Values from experiment

composition, source, density [g/cm³]
"Ca2SiO4 (Pnma, γ (olivine structure), 293 K)", measured, 2.97
"As (R-3m, A7)", measured, 5.71
"Pd17Se15 (Pm-3m, palladseite, measured specific gravity, synthetic)", measured, 8.3
"AlN (ceramic, 99.8% pure)", measured, 3.26
"YAlO3 (Pnma, perovskite, Ce-doped)", measured, 5.37
"K2CuCl4(H2O)2 (P42/mnm, tetragonal (H4_1))", measured, 2.392
Ba1.79Na0.89K0.06Ca0.03Fe0.18Al4.69Si11.25O32(H2O)12.8 (harmotome), measured, 2.44
Na2SeO4 (orthorhombic), measured, 3.21
SiO2 (β-quartz (low-temperature form)), measured, 2.65
Be13Mg (298 K), measured, 1.79
"V2O5 (rhombic, 291 K)", measured, 3.357
"Fe2O3 (hematite, specific gravity)", measured, 5.3